cuprous ferrite (CuFeO2)
Band gap: 1.5 eV

YBa2Cu3O6
Band gap: 1.7 eV

Cu2SrSiS4
Band gap: 3.04 eV

copper(II) selenite
Band gap: 3.9 eV